Experiments find that S (298 K) has a standard entropy of 31.93 J/(mol K).

Experiment gives MgCO3 (R-3c, magnesite, 298 K) a standard entropy of 65.21 J/(mol K).

Experiment gives ZnWO4 (298 K) a standard entropy of 130 J/(mol K).

Experiment gives Cs (298.15 K) a standard entropy of 85.147 J/(mol K).

Experiment gives ZrF4 (monoclinic, 298 K) a standard entropy of 105 J/(mol K).

Experiments find that B2O3 (amorphous, glass, 298 K) has a standard entropy of 77.66 J/(mol K).

Experiments find that FeCl3 (298 K) has a standard entropy of 142.34 J/(mol K).

Experiments find that Mg3N2 (298 K) has a standard entropy of 93.7 J/(mol K).

Experiments find that CaH2 (orthorhombic, 298 K) has a standard entropy of 41.8 J/(mol K).

Experiment gives Na2CO3 (298 K) a standard entropy of 136 J/(mol K).

Experiments find that GdF3 (orthorhombic, 298.15 K) has a standard entropy of 114.77 J/(mol K).

Experiment gives NbC (298 K) a standard entropy of 35.4 J/(mol K).